Researchers measured SiC (P63mc, 4H, electron trap, second of two levels listed, for Ti) and found that its defect level below the conduction band is 0.17 eV. Researchers measured Si (iron-boron pair, p-type Si, for FeB pair) and found that its defect level below the conduction band is 0.26 eV. When SiC (4H, 0/- transition, semi-insulating, tentative identification, for carbon antisite-carbon vacancy pair, 77 K) is measured, the defect level below the conduction band is 1.1 eV. When SiC (4H, donor, activation energy, for N) is measured, the defect level below the conduction band is 0.033 eV. Researchers measured Si (acceptor, for metastable vacancy-dioxygen pair (VO2*)) and found that its defect level below the conduction band is 0.06 eV. Researchers measured Si (for As) and found that its defect level below the conduction band is 0.054 eV. Researchers measured Si (donor, dilute sulfur doping, for S) and found that its defect level below the conduction band is 0.3 eV. When Si (donor, for P, 300 K) is measured, the defect level below the conduction band is 0.04 eV.